As measured, Ca3Al2O6(H2O)8 (at 589 nm, in the basal plane) is found to have a refractive index of 1.522. SiO2 (amorphous, at 546.1 nm, fused silica, synthetic fused silica, nominal design index) was studied experimentally, and its refractive index equals 1.4601.